According to lab measurements, Si (p-type, typical value, with Cu) has a Schottky barrier for holes of 0.5 eV.
According to lab measurements, Si ((111) face, single-crystalline epitaxial silicide, with ErSi2) has a Schottky barrier for holes of 0.74 eV.
According to lab measurements, GaAs (p-type, effective barrier through 5 nm AlAs interlayer, with MnAl) has a Schottky barrier for holes of 0.59 eV.
According to lab measurements, GaAs (p-type, with Cu) has a Schottky barrier for holes of 0.45 eV.
In the laboratory, Si (p-type Si, polycrystalline metal, with Hf) shows a Schottky barrier for holes of 0.69 eV.
In the laboratory, Si (interface Fermi level above valence-band maximum, with Al) shows a Schottky barrier for holes of 0.4 eV.
According to lab measurements, MoTe2 (9 nm thick flake, with Ni) has a Schottky barrier for holes of 0.47 eV.
In the laboratory, Si (p-type Si, with PtSi) shows a Schottky barrier for holes of 0.22 eV.
According to lab measurements, Si (amorphous, film, a-Si:H, hydrogenated amorphous Si, p-type, no intentional insulating layer, with Ag) has a Schottky barrier for holes of 0.81 eV.
In the laboratory, Si ((001) face, epitaxial silicide, laterally homogeneous, with PtSi) shows a Schottky barrier for holes of 0.25 eV.
According to lab measurements, InP (vacuum-cleaved surface, with Au, 298 K) has a Schottky barrier for holes of 0.76 eV.
In the laboratory, ZnTe (p-type, with Au) shows a Schottky barrier for holes of 0.65 eV.
According to lab measurements, ZnAs2 (p-type, undoped, with Cu) has a Schottky barrier for holes of 0.2 eV.
According to lab measurements, Si ((100) face, p-type, no intentional heat treatment, interface may contain Pd2Si, with Pd) has a Schottky barrier for holes of 0.49 eV.
According to lab measurements, Si (p-type Si, with Cr) has a Schottky barrier for holes of 0.5 eV.
In the laboratory, ZnAs2 (monoclinic, with Ca) shows a Schottky barrier for holes of 0.53 eV.